Measured properties

[experimental] KC36 (stage 3, two-layer repeat): unit cell = c = 24.2 Å
[experimental] (NH4)3P3O9: unit cell = a = 11.52 Å, b = 12.21 Å, c = 7.7 Å
[experimental] CuCo2O4 (Fd-3m, spinel): unit cell = a = 8.04 Å
[experimental] YbRh1.4Sn4.6 (Pm-3n, Pr3Rh4Sn13 type): unit cell = a = 9.68 Å
[experimental] TiAl (P4/mmm, L10): unit cell = a = 4 Å, c = 4.07 Å
[experimental] Cs2Sn3S11 (monoclinic): unit cell = a = 22.35 Å, b = 13.24 Å, c = 16.3 Å
[experimental] PtGa2 (I41/acd, tetragonal, silver-colored): unit cell = a = 8.55 Å, c = 21.57 Å
[experimental] Yb3Ni7B2 (P63/mmc, 298 K): unit cell = a = 5.02 Å, c = 14.21 Å
[experimental] Y (hexagonal): unit cell = a = 3.65 Å, c = 5.73 Å
[experimental] Sm6CdGe2S14 (rhombohedral): unit cell = c = 5.65 Å
[experimental] LiAlO2 (γ, tetragonal): unit cell = a = 5.18 Å, c = 6.31 Å
[experimental] CaSi2 (hR6): unit cell = c = 30.47 Å
[experimental] TiO2 (rutile): unit cell = a = 4.6 Å
[experimental] Nd4NiS7 (tetragonal K2NiF4 type): unit cell = a = 4 Å, c = 16.04 Å
[experimental] SrCO3 (orthorhombic G0_2): unit cell = b = 8.4 Å, c = 5.12 Å
[experimental] Nb2O5 (H (alpha)): unit cell = a = 21.34 Å, b = 3.82 Å, c = 19.47 Å
[experimental] ScTe (P63/mmc, NiAs type): unit cell = a = 4.13 Å, c = 6.75 Å
[experimental] Ni3P (I-4, Ni3P type): unit cell = a = 8.95 Å, c = 4.39 Å
[experimental] Zn0.15Fe2.85O4.425 (γ, cation-deficient spinel): unit cell = a = 8.36 Å
[experimental] Mg4Si6O15(OH)2(H2O)6 (sepiolite): unit cell = a = 13.43 Å, b = 26.88 Å, c = 5.28 Å
[experimental] VC (Fm-3m, NaCl type, stoichiometric composition): unit cell = a = 4.17 Å
[experimental] SmOBr (P4/nmm, PbFCl type): unit cell = a = 3.95 Å
[experimental] Ca9.55Ag0.45(PO4)6(OH)1.55 (P63/m, apatite): unit cell = a = 9.44 Å, c = 6.91 Å
[experimental] Sr(Sc0.5Re0.5)O3 ((NH4)3FeF6 type): unit cell = a = 8.02 Å
[experimental] CdMoTeO6 (tetragonal): unit cell = a = 5.28 Å
[experimental] PuC0.74 (Fm-3m, NaCl type, quenched from 673-908 K, 298 K): unit cell = a = 4.95 Å
[experimental] Th(MoO4)2 (β (orthorhombic, low-temperature)): unit cell = b = 10.3 Å
[experimental] Ga2O3 (R-3c, corundum): unit cell = a = 4.98 Å, c = 13.44 Å
[experimental] TeCr2O6 (P42/mnm, trirutile): unit cell = a = 4.55 Å, c = 9.01 Å
[experimental] BaHCl (P4/nmm, PbFCl type): unit cell = a = 4.41 Å, c = 7.2 Å
[experimental] ScAgSe2 (orthorhombic): unit cell = a = 4.25 Å, b = 6.73 Å, c = 13.52 Å
[experimental] N (cubic): unit cell = a = 5.64 Å